Reported measurements

Experiment gives V2O3 (karelianite, 50 g load) a Vickers hardness of 1790 kgf/mm². Experiment gives Cu (unreinforced matrix sample) a Vickers hardness of 60 kgf/mm². Experiments find that Mo2C (close-packed hexagonal metal lattice) has a Vickers hardness of 1480 kgf/mm². Experiments find that C (Fd-3m, (111) face, diamond, natural type IIa, 1 kg load, along <112>, 293 K) has a Vickers hardness of 11200 kgf/mm². Experiment gives MoB (δ, tetragonal, 0.1 kgf load) a Vickers hardness of 1570 kgf/mm². Experiment gives SiO2 ((1010) face, 10 um diagonal) a Vickers hardness of 1230 kgf/mm². Experiments find that Ag (annealed) has a Vickers hardness of 22 kgf/mm². Experiments find that Nb0.55Rh0.45 (amorphous, arc-furnace quenched) has a Vickers hardness of 780 kgf/mm². Experiments find that LiNbO3 ((001) face, 50 g load, approximate, load-dependent) has a Vickers hardness of 780 kgf/mm². Experiments find that Pt0.899Ir0.101 (annealed; 10% Ir, taken as weight percent) has a Vickers hardness of 120 kgf/mm². Experiment gives TaC (microhardness, HV 0.05 load) a Vickers hardness of 1800 kgf/mm². Experiments find that Ni (film, nickel plate) has a Vickers hardness of 340 kgf/mm².